Experiment gives Ca a work function of 2.76 eV.
Experiments find that V has a work function of 4.41 eV.
Experiment gives Nb (thermionic cathode material) a work function of 3.96 eV.
Experiment gives Ta (clean surface) a work function of 4.1 eV.
Experiment gives W (thermionic hairpin cathode) a work function of 4.5 eV.
Experiments find that Cu ((111) face) has a work function of 4.94 eV.
Experiment gives Pt a work function of 5.34 eV.
Experiments find that CaB6 (Richardson constant 2.6 A/cm2K2) has a work function of 2.86 eV.
Experiment gives Re (polycrystal, hcp, mean of 6 measurements) a work function of 5.01 eV.
Experiment gives Mg (mean of literature values) a work function of 3.7 eV.
Experiment gives Ta (polycrystal, preferred literature value) a work function of 4.15 eV.
Experiments find that Mg (approximate value) has a work function of 3.7 eV.
Experiment gives LaB6 (thermionic emitter) a work function of 2.7 eV.
Experiment gives Fe (γ) a work function of 4.21 eV.
Experiment gives W ((650) face, stepped vicinal surface, 2300 K) a work function of 5.02 eV.
Experiments find that Mo (polycrystal, 1400 K) has a work function of 4.12 eV.
Experiment gives BeO (alpha, 1400 K) a work function of 3.8 eV.
Experiment gives Nb a work function of 3.96 eV.
Experiments find that Gd2O3 (effective work function, 1700 K) has a work function of 3.29 eV.
Experiment gives WSe2 (p-type, exfoliated bulk crystal) a work function of 5.5 eV.
Experiment gives Ni (polycrystal, fcc) a work function of 4.8 eV.
Experiments find that LaB6 ((100) face, effective work function, 1600 K) has a work function of 2.75 eV.
Experiment gives Rb (photocathode, photoelectric threshold) a work function of 2.1 eV.
Experiment gives Ru a work function of 4.73 eV.